| compound | zone-centre TO phonon [meV], experimental |
|---|---|
| GaP (300 K) | 45.6 |
| AlP (300 K) | 54.6 |
| Ga0.38In0.62As (film, InAs-like mode, 300 K) | 27.5 |
| GaN | 68.3 |
| GaSb (300 K) | 26.8 |
| TlCl (Pm-3m, CsCl type, 4 K) | 7.5 |
| GaAs (300 K) | 32.5 |
| InSb (F-43m, zinc blende, 300 K) | 22.9 |